Values from experiment

[experimental] Al2O3 (substrate, corrected for indentation size effect): nanoindentation hardness = 25 GPa
[experimental] SiO2 (amorphous, film, thermal oxide on Si, 298 K): nanoindentation hardness = 12 GPa
[experimental] Ti (surface hardness, pyramidal plane): nanoindentation hardness = 1.9 GPa
[experimental] Ag0.43Pb18Sb1.2Te20 (polycrystal, hot-pressed): nanoindentation hardness = 1.07 GPa
[experimental] Al (bulk, 2000 um thick, 298 K): nanoindentation hardness = 0.38 GPa
[experimental] W68Si14N18 (amorphous, film, as-deposited, sputtered, 298 K): nanoindentation hardness = 27 GPa
[experimental] C (amorphous, film, diamond-like carbon, sputtered at 500 C, 400 W, on Al): nanoindentation hardness = 20.1 GPa
[experimental] Al (uncertainty 0.27 GPa): nanoindentation hardness = 0.66 GPa
[experimental] Cr0.2Nb0.2Ti0.2V0.2W0.2C (Fm-3m, ceramic, NaCl-type, average, pressureless sintered at 1723 K): nanoindentation hardness = 32 GPa
[experimental] TiN (film, HiPIMS sputtered, density 5.27 g/cm3, compressive stress 1.76 GPa): nanoindentation hardness = 30.3 GPa
[experimental] C0.74N0.26 (amorphous, film, sputtered at 50% N2/Ar, low density 1.1 g/cm3): nanoindentation hardness = 10 GPa
[experimental] ZrC (ceramic, 98% dense): nanoindentation hardness = 25.2 GPa